Reported measurements

Al2SiO5 (andalusite) by measurement -> elastic constant C33 380.1 GPa
Ti (hexagonal, 623 K) by measurement -> elastic constant C33 167.8 GPa
Sn (I41/amd, β, 301 K) by measurement -> elastic constant C33 88 GPa
SiO2 (quartz) by measurement -> elastic constant C33 105.4 GPa
ZnS (hexagonal, constant electric field, 298 K) by measurement -> elastic constant C33 139.6 GPa
La3Ga5.5Nb0.5O14 (langanite) by measurement -> elastic constant C33 264.65 GPa
Mg0.845Fe0.152SiO3 (orthorhombic pyroxene, 298 K) by measurement -> elastic constant C33 205.7 GPa
Ba2NaNb5O15 (orthorhombic) by measurement -> elastic constant C33 135 GPa
Al2O3 (sapphire, synthetic, 293 K) by measurement -> elastic constant C33 498.1 GPa
Dy (P63/mmc, α, hcp, 300 K) by measurement -> elastic constant C33 78 GPa
Pr (hexagonal, 298 K) by measurement -> elastic constant C33 57.4 GPa
CdSe (hexagonal, point group 6mm) by measurement -> elastic constant C33 83.6 GPa
Sn (white, 288 K) by measurement -> elastic constant C33 95.52 GPa
Al2O3 (R-3c, α, 600 K) by measurement -> elastic constant C33 487.53 GPa
Zn (P63/mmc, hcp, 670 K) by measurement -> elastic constant C33 56.61 GPa
CaCO3 (R-3c, calcite, 348 K) by measurement -> elastic constant C33 84.94 GPa